| formula | refractive index, lab-measured |
|---|---|
| Au (at 650 nm) | 0.216 |
| MgSiO3 (at 589 nm, clinoenstatite, middle principal value) | 1.652 |
| HCaZn2(AsO4)2(OH) (at 589 nm, prosperite, monoclinic) | 1.748 |
| Au (film, at 450 nm, thin film deposited in vacuum) | 1.4 |
| Al2SiO5 (sillimanite, average) | 1.65 |
| KClO4 (at 589 nm, orthorhombic, least principal value, 298 K) | 1.473 |
| NaN3 (along c) | 1.52 |
| Ca(OH)2 (at 589 nm, in the basal plane) | 1.574 |
| Ca(UO2)2(PO4)2(H2O)8 (at 589 nm, autunite, middle principal value) | 1.575 |
| TiO2 (Pbca, at 589 nm, brookite, greatest principal value, 573 K) | 2.6762 |
| AgCl (at 589 nm, cerargyrite, cubic) | 2.071 |
| ZnO (powder, at 589 nm, average index) | 1.99 |
| KAlSi2O6 (at 589 nm, low leucite, greatest principal value) | 1.509 |
| SiO2 (powder, at 589 nm, cristobalite, average over orientations) | 1.48 |
| Zn3AgInS5 (at 532 nm, hexagonal, along c) | 2.5 |
| NaAlSiO4 (at 589 nm, greatest principal value) | 1.537 |
| Mn9(OH)9(H2O)2(AsO3)(AsO4)2 (at 589 nm, synadelphite, middle principal value) | 1.751 |
| Mn3(AsO4)(OH)3(H2O) (at 589 nm, hemafibrite, least principal value) | 1.87 |
| InP (at 632 nm, 298 K) | 3.5 |
| GaAs (at 652.5 nm, 298 K) | 3.8 |
| Ge (Fd-3m, at 1870 nm, diamond, close to the bandgap wavelength) | 4 |
| HIO3 (α, visible) | 1.9 |
| Ca(B(OH)4)2(H2O)2 (at 589 nm, hexahydroborite, middle principal value) | 1.503 |
| Al2O3 (R-3c, at 590 nm, corundum, ruby, Cr-doped, along c) | 1.762 |